{"formula": "Cd (P63/mmc, hcp)", "source": "measured", "melting point [K]": 594.1}
{"formula": "HfC (approximate)", "source": "measured", "melting point [K]": 4144}
{"formula": "CdF2 (cubic)", "source": "measured", "melting point [K]": 1345}
{"formula": "Mo8O23 (mP62, incongruent, peritectic to Mo4O11 and liquid)", "source": "measured", "melting point [K]": 1058}
{"formula": "LiNbO3 (hexagonal)", "source": "measured", "melting point [K]": 1523}
{"formula": "SiO2", "source": "measured", "melting point [K]": 1980}
{"formula": "NaHg (incongruent)", "source": "measured", "melting point [K]": 492.2}
{"formula": "NO (solid)", "source": "measured", "melting point [K]": 109.64}
{"formula": "ICl (β, unstable modification)", "source": "measured", "melting point [K]": 287}
{"formula": "TaC", "source": "measured", "melting point [K]": 4070}
{"formula": "ReOF5 (β)", "source": "measured", "melting point [K]": 314}
{"formula": "PbF2 (cubic)", "source": "measured", "melting point [K]": 1094}
{"formula": "PbSO4 (C, I)", "source": "measured", "melting point [K]": 1360}
{"formula": "SrZrO3", "source": "measured", "melting point [K]": 2883}
{"formula": "ZnTlPO4 (congruent)", "source": "measured", "melting point [K]": 1363}
{"formula": "Ta (polycrystal, 99.96% purity)", "source": "measured", "melting point [K]": 3269}
{"formula": "TaC0.88", "source": "measured", "melting point [K]": 4273}
{"formula": "Sb (IPTS-68 scale)", "source": "measured", "melting point [K]": 903.9}
{"formula": "Mg6Pd (F-43m, ρ-phase, incongruent, peritectic temperature)", "source": "measured", "melting point [K]": 973}
{"formula": "S (orthorhombic)", "source": "measured", "melting point [K]": 388}
{"formula": "Mn3Si", "source": "measured", "melting point [K]": 1343}
{"formula": "U", "source": "measured", "melting point [K]": 1404}
{"formula": "K2MgCl4", "source": "measured", "melting point [K]": 708}
{"formula": "Cu2ZnGeS4", "source": "measured", "melting point [K]": 1376}